Reported measurements

| composition | isomer shift [mm/s], measured |
|---|---|
| Fe2O3 (γ, relative to metallic iron, tetrahedral Fe3+, for Fe, 298 K) | 0.26 |
| Ba0.3Nd0.7CoO3 (pseudocubic, low-energy line, 57Co-doped sample as source, against 310 stainless steel, for Fe, 477 K) | -0.05 |
| SiI4 (129I, relative to ZnTe, for I, 85 K) | 0.26 |
| Eu2(SO4)3 (relative to monoclinic Eu2O3, for Eu) | -0.54 |
| Fe2O3 (maghemite (γ), relative to alpha-Fe; site with 488 kG field, for Fe, 298 K) | 0.27 |
| La0.5Sr0.5Fe0.5Co0.5O3 (powder, perovskite, Fe3+ singlet, relative to metallic iron at room temperature, for Fe, 298 K) | 0.28 |
| Eu2Se3 (against Eu2O3, for Eu, 298 K) | 0.06 |
| FeNb0.4W0.6O4 (intermediate-valence Fe doublet, relative to Rh matrix, for Fe, 77 K) | 1 |